| formula | Debye temperature [K], lab-measured |
|---|---|
| As2O3 (effective value at T near half the Debye temperature, calorimetric) | 140 |
| PbS (Fm-3m, NaCl type, calorimetric) | 225 |
| Ca (fcc, moderate-temperature value) | 230 |
| Hg (rhombohedral) | 72 |
| Os (P63/mmc, hcp, elastic) | 431 |
| Gd (calorimetric) | 182 |
| HfC (Fm-3m, NaCl type, elastic) | 552 |
| F2 (solid, for 0-15 K) | 78 |
| W (from low-temperature heat capacity, calorimetric) | 400 |
| Au (from heat capacity near T = half theta, calorimetric) | 180 |
| Zn (P63/mmc, hcp, from low-temperature heat capacity, calorimetric) | 316 |
| Ti0.25Nb0.75 (calorimetric) | 254 |